Reported measurements

By experiment, one obtains for ZnTe a temperature slope of the gap of -0.41 meV/K.

By experiment, one obtains for CdSe a temperature slope of the gap of -0.46 meV/K.

By experiment, one obtains for ZnSe (F-43m, zincblende) a temperature slope of the gap of -0.4 meV/K.

Measurements on InP (F-43m, sphalerite, above 100 K, optical absorption) yield a temperature slope of the gap of -0.29 meV/K.